Measured properties

Experiments find that W (volume diffusion, for Th) has an activation energy of diffusion of 5.206 eV.
Experiments find that FeO (polycrystal, for Fe, 970 to 1270 K) has an activation energy of diffusion of 1.34 eV.
Experiments find that Ge (interstitial diffusion, for H) has an activation energy of diffusion of 0.38 eV.
Experiments find that ZnSe (for Zn, 1033 to 1423 K) has an activation energy of diffusion of 3 eV.
Experiments find that Ca5(PO4)3OH (ceramic, hydroxyapatite, water vapour pressure below 4.0 kPa, for Ca, 1273 to 1673 K) has an activation energy of diffusion of 3.5 eV.
Experiment gives Fe (Im-3m, α (bcc), for C) an activation energy of diffusion of 0.90584 eV.
Experiments find that Pb0.95Sn0.05 (for Ag) has an activation energy of diffusion of 0.62 eV.
Experiment gives GaAs (for Cd) an activation energy of diffusion of 2.43 eV.
Experiment gives Si (vacancy mechanism, for B) an activation energy of diffusion of 3.46 eV.
Experiments find that Co (for C, 723 to 1073 K) has an activation energy of diffusion of 1.55 eV.
Experiments find that PdH0.64 (α', above 220 K, for H) has an activation energy of diffusion of 0.24 eV.
Experiments find that Si (singly negative vacancy term, at n = ni, for As) has an activation energy of diffusion of 4.05 eV.
Experiment gives Pb0.802In0.198 (for Pb) an activation energy of diffusion of 0.85 eV.
Experiments find that Si (interstitial oxygen, for O) has an activation energy of diffusion of 2.5 eV.
Experiments find that W (for Ta, 1578 to 2648 K) has an activation energy of diffusion of 6.07 eV.
Experiment gives Li2SO4 (fcc, for Cd) an activation energy of diffusion of 0.43 eV.
Experiment gives Ge (electronically intrinsic, for Ga, 848 to 1183 K) an activation energy of diffusion of 3.21 eV.
Experiments find that NiO (for Ni, 1028 to 1973 K) has an activation energy of diffusion of 2.51 eV.
Experiment gives Fe (Im-3m, bcc, for N) an activation energy of diffusion of 0.79391 eV.
Experiment gives CoO (annealed in air, for O) an activation energy of diffusion of 4.1196 eV.
Experiment gives CaAl2Si2O8 (anorthite, for O, 623 to 1073 K) an activation energy of diffusion of 1.14 eV.
Experiment gives Cu (for Cu) an activation energy of diffusion of 2.1869 eV.
Experiment gives Cu (at 0.78-0.99 of melting point, for Ag) an activation energy of diffusion of 2.02 eV.
Experiments find that MnO (oxygen pressure 1e-12 atm, for Mn, 1173 to 1423 K) has an activation energy of diffusion of 0.79 eV.